Experimental results

As measured, Nb (bcc, 293 K) is found to have a resistivity of 13 μΩ cm. Pt0.546Ni0.454 was studied experimentally, and its resistivity equals 27 μΩ cm. Ga (electrical conductivity, 300 K) was studied experimentally, and its resistivity equals 15 μΩ cm. As measured, Cu (polycrystal, annealed, commercial purity, 293 K) is found to have a resistivity of 1.7 μΩ cm. Sb (metallic, 293 K) was studied experimentally, and its resistivity equals 39 μΩ cm. Ag (residual resistivity subtracted, 200 K) was studied experimentally, and its resistivity equals 1 μΩ cm. Sb (film) was studied experimentally, and its resistivity equals 100 μΩ cm. Mg (conductivity, 293 K) was studied experimentally, and its resistivity equals 4.6 μΩ cm. Nb0.2W0.8 (arc-cast) was studied experimentally, and its resistivity equals 28 μΩ cm. Pu (γ, 498 to 548 K) was studied experimentally, and its resistivity equals 107 μΩ cm. Eu (298 K) was studied experimentally, and its resistivity equals 81 μΩ cm. Cu0.4178Pd0.5822 (293 K) was studied experimentally, and its resistivity equals 47 μΩ cm. As measured, Ni0.777Fe0.223 (78.5% Ni permalloy, heat-treated) is found to have a resistivity of 16 μΩ cm. Pt0.826Rh0.174 (10 wt% Rh alloy, 1173 K) was studied experimentally, and its resistivity equals 44 μΩ cm. Al (residual resistivity subtracted, 80 K) was studied experimentally, and its resistivity equals 0.25 μΩ cm. Au0.8Cd0.2 (disordered solid solution) was studied experimentally, and its resistivity equals 11 μΩ cm. As measured, Mg (hexagonal, along c, 273 K) is found to have a resistivity of 3.5 μΩ cm. As measured, Na0.283Pb0.717 (β, 373 K) is found to have a resistivity of 84 μΩ cm. Zn (hexagonal, electrical conductivity, along c, 273 K) was studied experimentally, and its resistivity equals 5.6 μΩ cm. W (973.2 K) was studied experimentally, and its resistivity equals 24 μΩ cm. As measured, HfC (80 K) is found to have a resistivity of 41 μΩ cm. As measured, W (polycrystal, 99.95% purity, 293 K) is found to have a resistivity of 5.5 μΩ cm. As measured, ZrC (Fm-3m, B1 (NaCl)) is found to have a resistivity of 49 μΩ cm. Zn (electrical conductivity, 293 K) was studied experimentally, and its resistivity equals 5.9 μΩ cm.